formula, source, Vickers hardness [kgf/mm²]
"Au (Fm-3m, fcc, annealed)", measured, 20
Nd2S3 (orthorhombic), measured, 330
Au (673 K), measured, 16
Al2O3 (α), measured, 2100
"LiF (Fm-3m, NaCl structure, 77 K)", measured, 280
"W2C (CVD coating material, average of literature values)", measured, 1900
"CaCO3 ((10-11) face, calcite, at 10 um indent diagonal)", measured, 172
Mg12Nd (573 K), measured, 36
"PbTe (Fm-3m, altaite, average, natural mineral)", measured, 51
"Ni0.775W0.225 (amorphous, film, as-electrodeposited)", measured, 685
"Co (99.9% Co, 873 K)", measured, 62
TaN (hexagonal), measured, 1100
"TiN (film, PVD coating on Ti-6Al-7Nb, 298 K)", measured, 2800
"SiO2 (quartz, load-independent, corrected for elastic recovery)", measured, 1040
Mo0.879W0.121 (300 K), measured, 186
"Cu3SbS4 (famatinite, natural mineral, 100 g load)", measured, 363
"Cu46Zr46Al8 (amorphous, bulk metallic glass)", measured, 580
"CrMnFeCoNi (Fm-3m, polycrystal, fcc, as-cast, dendritic segregation)", measured, 180
"PuMn2 (Fd-3m, Cu2Mg type)", measured, 470
"TiN (film, plasma-sprayed coating, 0.1 kgf load, depends strongly on spraying conditions)", measured, 1050
Pb (298 K), measured, 4.2
"PbS (galena, natural mineral, mean)", measured, 76
C (diamond), measured, 8000
WC, measured, 3000